Experimental results

Researchers measured Cu (solid at melting point) and found that its mean surface energy is 1.72 J/m².

When Fe (δ-ferrite, at low oxygen pressure, before oxygen adsorption lowers it, 1685 K) is measured, the mean surface energy is 2.4 J/m².

When Au (near the melting point) is measured, the mean surface energy is 1.39 J/m².

Researchers measured Fe (solid, in helium, 1723 K) and found that its mean surface energy is 2.3 J/m².

When Au (1173 to 1293 K) is measured, the mean surface energy is 1.45 J/m².

Researchers measured Ag (solid-vapour, average over orientations, 1176 K) and found that its mean surface energy is 1.14 J/m².

When Al2O3 (ceramic, Sn auxiliary liquid, 1623 K) is measured, the mean surface energy is 0.947 J/m².

Researchers measured Si and found that its mean surface energy is 1.28 J/m².

When Au (crystal-vapor) is measured, the mean surface energy is 1.485 J/m².

Researchers measured Al (at 23-32% of melting temperature, possibly oxidized surface) and found that its mean surface energy is 1.14 J/m².

Researchers measured SiO2 (amorphous, fibre described as quartz, 1373 K) and found that its mean surface energy is 0.29 J/m².